| formula | effective paramagnetic moment [μB], experimental |
|---|---|
| K2ReF6 (moment at 300 K, for Re, 300 K) | 3.3 |
| FeSi (P213, B20 (FeSi type), for Fe) | 2.65 |
| CsCuCl3 (for Cu) | 1.89 |
| UIn3 (Curie-Weiss law approximately obeyed above 200 K, for U) | 3.6 |
| Ce0.1Co4Sb12 (filled skutterudite, for Ce) | 2.48 |
| NpCl4 (body-centred tetragonal, for Np) | 3.08 |
| FeS (troilite heated above the beta-transition (about 315 C), paramagnetic, for Fe) | 5.24 |
| Fe0.000842Cu0.999158 (Curie-Weiss fit at high temperature, for Fe) | 3.3 |
| Pr3Co11B4 (P6/mmm, for Co) | 2.37 |
| K3Fe(CN)6 (from molar susceptibility, diamagnetic correction neglected, for Fe) | 2.4 |
| Ba2ScO3CoAs (polycrystal, for Co) | 1.57 |
| Eu (Im-3m, bcc, Curie-Weiss above 100 K, for Eu) | 8.48 |
| Y3Fe5O12 (amorphous, twin-roller quenched, for Fe) | 4.4 |
| Pr0.4Nd0.6Al2 (average over both rare earths) | 3.52 |
| Dy0.6Er0.4Al2 (average per rare-earth atom) | 10.3 |
| Li5OsO6 (C2/m, for Os) | 0.92 |
| ErSi2 (for Er) | 9.3 |
| Rb2NiF4 (room-temperature effective moment, reduced by strong antiferromagnetic interaction, for Ni, 298 K) | 2.05 |
| UNTe (P4/nmm, PbFCl type, for U) | 1.87 |
| SrFeO3 (perovskite, for Fe) | 5.8 |
| K3Mo(CN)8 (for Mo) | 1.66 |
| Eu (polycrystal, bcc, for Eu) | 8.3 |
| GdPdSn (Pnma, TiNiSi type, for Gd) | 8.16 |
| Rb4O6 (Pu2C3 type, per hyperoxide O2- anion, not per O atom, for O) | 1.83 |